Values from experiment

composition	linear thermal expansion coefficient (experimental) [10⁻⁶/K]
U (along a, 300 K)	26
KH2PO4 (tetragonal, along a)	22
Ta2O5 (β, 300 K)	2.4
Mo	5.3
TaBe12 (mean, 80-2700 F, 300 to 1755 K)	15
BaPrCoFeO6 (double perovskite, oxygen-deficient (O6-delta), wide-range average, may include chemical expansion, 303 to 1273 K)	21
Cu2GeSe3 (tetragonal, 300 K)	8.4
ZrW2O8 (ceramic, cubic, 473 to 773 K)	-3.8
SiC (particulate reinforcement)	4
TiB2	8.5
BaTiO3 (orthorhombic, pseudocubic cell axis, along c, 174 to 277 K)	-0.9
V (2000 K)	17
Cd (in the basal plane, 93 to 133 K)	12
W (298 to 1366 K)	4.4
Al2O3 (R-3c, polycrystal, α, fine-grained fibre, >99% Al2O3, mean up to 1000 C)	7.9
MgSiO3 (protoenstatite, 293 to 1273 K)	11